Reported measurements

formula	refractive index (measured)
CsBr (Pm-3m, n infinity, electronic limit, no wavelength)	1.7
GaAs (infrared, 300 K)	3.3
Ca4Al2O7(H2O)12 (at 589 nm, hexagonal, in the basal plane)	1.5
CaMg0.82Fe0.18(CO3)2 (R-3, at 671 nm, dolomite, along c)	1.5
Na2Ca2Al6Si9O30(H2O)8 (at 589 nm, mesolite, middle principal value)	1.5
NaAlSi3O8 (at 589 nm, albite, low-temperature modification, greatest principal value)	1.5
SiO2 (at 546 nm, quartz, along c, 273 K)	1.6
AlPO4(H2O)2 (at 589 nm, variscite, single value for birefringent mineral)	1.6
GaSb (near the band gap wavelength)	3.8
ZnFe2O4 (Fd-3m, at 671 nm, franklinite, approximate, Li light, natural mineral)	2.4
Na2Ca(CO3)2 (P63/mmc, at 589 nm, zemkorite, in the basal plane)	1.5
KBr (at 404.656 nm, 295.15 K)	1.6
NaAl3(PO4)2(OH)4 (at 589 nm, brazilianite, single value)	1.6
MgAlBO4 (at 589 nm, sinhalite, middle principal value)	1.7
AlCl3 (at 589 nm)	1.6
CaAl2Si2O8 (at 589 nm, anorthite, synthetic, middle principal value)	1.6